Reported measurements

[experimental] Cd (P63/mmc, hcp): cohesive energy = 112 kJ/mol
[experimental] Rb (sublimation enthalpy): cohesive energy = 82 kJ/mol
[experimental] Ir (sublimation enthalpy at 298.15 K, 298 K): cohesive energy = 669 kJ/mol
[experimental] V (standard enthalpy of atomisation, 298 K): cohesive energy = 515 kJ/mol
[experimental] Zn (atomization enthalpy of standard state, 298 K): cohesive energy = 130 kJ/mol
[experimental] Nd (enthalpy of atomisation at 298 K, 298 K): cohesive energy = 321 kJ/mol
[experimental] Mo (Im-3m, bcc, heat of atomization at 298 K, 298 K): cohesive energy = 655 kJ/mol
[experimental] RbBr: cohesive energy = 584 kJ/mol
[experimental] Xe (solid, atomization enthalpy at 0 K, 0 K): cohesive energy = 16 kJ/mol
[experimental] Fe (enthalpy of atomization at 298 K, 298 K): cohesive energy = 416 kJ/mol
[experimental] Li (Im-3m, bcc, sublimation enthalpy): cohesive energy = 155 kJ/mol
[experimental] K (sublimation energy): cohesive energy = 90 kJ/mol